Laboratory data

formula, source, unit cell
Ag3(NH4)3P6O18(H2O) (R-3), measured, "a = 15.172 Å, c = 13.994 Å"
"NiSe1.975 (Pa-3, pyrite)", measured, a = 5.963 Å
"BiVO4 (I41/a, tetragonal scheelite type)", measured, "a = 5.147 Å, c = 11.722 Å"
"Tl0.6Pb0.2Bi0.2Sr1.7Ba0.3Ca2Cu3O9 (P4/mmm, ceramic, Tl-1223, approximate, nominal composition)", measured, "a = 3.82 Å, c = 15.3 Å"
"(ZnS)0.947(CuGaS2)0.053 (F-43m, zincblende)", measured, a = 5.403 Å
Y6IrI10, measured, "a = 7.615 Å, b = 9.535 Å, c = 9.577 Å"
Pa2O5 (hexagonal), measured, "a = 3.817 Å, c = 13.22 Å"
"Ni3Sn (P63/mmc, Mg3Cd type (D0_19), low-temperature form, Ni-rich limit of homogeneity range)", measured, "a = 5.293 Å, c = 4.243 Å"
"CsO2 (I4/mmm, C11, face-centred tetragonal cell)", measured, a = 6.28 Å
"NaY9(SiO4)6O2 (P63/m, apatite, 270 K)", measured, "a = 9.339 Å, c = 6.759 Å"
"PbI2 (R-3m, CdCl2 type)", measured, a = 4.54 Å
"NdSe (Fm-3m, NaCl type)", measured, a = 5.879 Å
Tm3Ni2.2Ga8.8 (La3Al11 type), measured, "a = 4.127 Å, b = 12.25 Å, c = 9.49 Å"
"CoSb3 (Im-3, skutterudite, 298 K)", measured, a = 9.034 Å
"BaRuO3 (R-3m, 9R)", measured, "a = 5.75 Å, c = 21.6 Å"
Na4Si4Se10 (orthorhombic), measured, "a = 13.409 Å, b = 13.184 Å, c = 10.865 Å"
"ErInAu2 (Fm-3m, Heusler type, cubic cell doubled relative to CsCl cell, 298 K)", measured, a = 6.864 Å
W2C (hexagonal), measured, "a = 2.998 Å, c = 4.722 Å"
"HoAuCu4 (F-43m, powder, AuBe5 type, annealed at 500 C, value read from a graph, 298 K)", measured, a = 7.08 Å
HoFe0.75Mo0.25O3 (orthorhombic), measured, "a = 5.324 Å, b = 5.593 Å, c = 7.632 Å"
"Ba(Pr0.5Pa0.5)O3 (Fm-3m, (NH4)3FeF6 type ordered perovskite)", measured, a = 8.862 Å
"LaF3 (P-3c1, tysonite)", measured, "a = 7.19 Å, c = 7.35 Å"
Ba(Y0.67U0.33)O3 ((NH4)3FeF6 type), measured, a = 8.7 Å
VS4 (patronite), measured, "a = 12.11 Å, b = 10.42 Å, c = 6.78 Å"
ZnSe (300 K), measured, a = 5.669 Å
TbBr3(H2O)6 (monoclinic), measured, "a = 10 Å, b = 6.744 Å, c = 8.139 Å"
Hg4(NO3)(PO4)(H2O), measured, "a = 18.38 Å, b = 8.258 Å, c = 5.952 Å"
Tl5Sb5As8S22 (rebulite), measured, "a = 17.405 Å, b = 7.358 Å, c = 31.88 Å"
Ga2PbGeS6 (orthorhombic), measured, a = 45.199 Å
"CoMn2O4 (tetragonal spinel, pseudocubic spinel cell, 298 K)", measured, a = 8.1 Å
"Br2 (orthorhombic, 123 K)", measured, "a = 4.48 Å, b = 6.67 Å, c = 8.72 Å"
"Pd3Pb2 (P63/mmc, plumbopalladinite, NiAs type)", measured, "a = 4.47 Å, c = 5.719 Å"